compound & method & activation energy of diffusion [eV] \\
\hline
Ni (for H) & experiment & 0.3859 \\